Experimental results

YBa2(Cu0.98Co0.02)3O7 (orthorhombic, zero resistance, approximate, d about 0) | measured | superconducting temperature 90 K
Bi2Sr2Ca2Cu3O10 (n = 3 member, approximate, nominal oxygen content) | measured | superconducting temperature 110 K
Mo (high purity) | measured | superconducting temperature 0.92 K
Al (film, thin film) | measured | superconducting temperature 5.7 K
YBa2Cu2.94Ni0.06O7.00 (orthorhombic 1-2-3, onset) | measured | superconducting temperature 87 K
YBa2Cu3O6.970 (ceramic) | measured | superconducting temperature 89.5 K
TlLaSrCuO5 (P4/mmm, ceramic, TlBa2CuO5 type, zero resistance, nominal composition) | measured | superconducting temperature 30 K
Nb3Sn (zero magnetic field) | measured | superconducting temperature 18.07 K
Sc21.667Zr21.667Nb21.667Rh17.5Pd17.5 (Pm-3m, CsCl type) | measured | superconducting temperature 9.7 K
Ti0.99965Fe0.00035 (polycrystal, α, onset of transition, homogeneous solid solution) | measured | superconducting temperature 0.44 K
Bi2Sr2Ca2Cu3O10 (Ccc2, nominal oxygen content) | measured | superconducting temperature 110 K
CeCu2Si2 (approximate, coexists with static magnetic order) | measured | superconducting temperature 0.7 K
YPd2B2C (I4/mmm) | measured | superconducting temperature 25 K
Pb0.96Bi0.04 | measured | superconducting temperature 7.34 K
RhW | measured | superconducting temperature 3.4 K
Ti0.3Nb0.4498Al0.2502 (annealed 1050 C and water quenched) | measured | superconducting temperature 4.05 K
LaPd2Sb2 (CaBe2Ge2 type) | measured | superconducting temperature 1.4 K
H0.05Nb0.95 | measured | superconducting temperature 7.83 K
CePt3Si (bulk phase; crystal also contains minor higher-Tc inclusions) | measured | superconducting temperature 0.45 K
Mo6Se7.9S0.1 (polycrystal) | measured | superconducting temperature 6.15 K
YBa2Cu3O6.9 (oxygen content approximate (6+d, d about 0.9)) | measured | superconducting temperature 92 K
Ir0.8Rh0.2 (fixed-point device reference value) | measured | superconducting temperature 0.03 K
Pb (film, 3720 Å getter-sputtered film, deposited at -195 C) | measured | superconducting temperature 7.3 K
Mo3Se3Tl (P63/m, Fe3Te3Tl type) | measured | superconducting temperature 4 K